Experimental results

According to lab measurements, ZnS (sphalerite, 298 K) has an elastic constant C12 of 65 GPa.
In the laboratory, CoO (298 K) shows an elastic constant C12 of 145 GPa.
In the laboratory, Al2O3 (sapphire, 298 K) shows an elastic constant C12 of 164 GPa.
According to lab measurements, CdTe (cubic, 77 K) has an elastic constant C12 of 38 GPa.
In the laboratory, Mg2SiO4 (Fd-3m, γ, spinel type (ringwoodite)) shows an elastic constant C12 of 112 GPa.
In the laboratory, Na0.71Ca0.29Al1.29Si2.71O8 (plagioclase, twinned natural crystal, treated as monoclinic) shows an elastic constant C12 of 42 GPa.
According to lab measurements, Ba2NaNb5O15 (orthorhombic mm2, constant electric field) has an elastic constant C12 of 104 GPa.
In the laboratory, SiO2 (α quartz) shows an elastic constant C12 of 7.1 GPa.